Laboratory data

- (NH4)3H(SO4)2 (letovicite): density (experimental) 1.83 g/cm³
- Ba2YbF7: density (experimental) 6.1 g/cm³
- Ni0.47Cu0.53 (wrought constantan, composition converted from weight percent): density (experimental) 8.9 g/cm³
- BN (ceramic, h-BN): density (experimental) 2.27 g/cm³
- Li3PO4: density (experimental) 2.45 g/cm³
- PbBi2S4 (polycrystal, galenobismutite): density (experimental) 7.136 g/cm³
- GdAl (cubic): density (experimental) 5.937 g/cm³
- BaCa2Al6Si9O30(H2O)2 (Pnna, armenite, calculated from X-ray cell): density (experimental) 2.787 g/cm³
- MgHPO4(H2O)7 (C2/c, phosphorroesslerite, natural crystal): density (experimental) 1.725 g/cm³
- BP (cubic): density (experimental) 2.97 g/cm³
- FeS2 (pyrite, specific gravity): density (experimental) 5.02 g/cm³
- Fe2O3 (R-3c, haematite, mineral specific gravity): density (experimental) 5.2 g/cm³